Measured properties

formula	elastic constant C13 (measured) [GPa]
Re (P63/mmc, hcp, adiabatic, 298 K)	206
Mg1.8Fe0.2SiO4 (olivine, 300 K)	71
NH4H2AsO4 (tetragonal, 298 K)	17
CaSO4(H2O)2 (gypsum, 298 K)	28
Al2O3 (corundum, 298 K)	117
K0.8Na0.2NbO3 (constant field, [001]c-poled multidomain crystal, effective 4mm symmetry, 298 K)	62
Si3N4 (β)	120
KNbO3 (constant electric field, 298 K)	182
SrMoO4 (tetragonal)	44
BaTiO3 (tetragonal, constant electric field, 298 K)	114
PbMg0.2233Nb0.4467Ti0.33O3 (poled, small signal, laboratory grade)	102
Mg2SiO4 (forsterite)	69